It takes 0.64 eV to lift an electron across the bandgap of platinous sulfide (PtS). What is the bandgap of LaPt2Ge2? It has none, as it is a metal.